Laboratory data

- Ni79.5Mo2.5Fe18.0: Vickers hardness (lab-measured) 130 kgf/mm²
- Nb (polycrystal, annealed): Vickers hardness (lab-measured) 60 kgf/mm²
- SiO2 (quartz): Vickers hardness (lab-measured) 1181 kgf/mm²
- MoS2 (molybdenite, natural mineral, 100 g load, parallel to cleavage): Vickers hardness (lab-measured) 23 kgf/mm²
- Cu2O (Pn-3m, cuprite, mean of range 179-249): Vickers hardness (lab-measured) 204 kgf/mm²
- WC (ceramic, binderless, 100% dense, 130 nm grains): Vickers hardness (lab-measured) 3061 kgf/mm²
- TaN: Vickers hardness (lab-measured) 1220 kgf/mm²
- Sn: Vickers hardness (lab-measured) 4 kgf/mm²
- Cu5Se4 (athabascaite, 15 g load, natural mineral): Vickers hardness (lab-measured) 78 kgf/mm²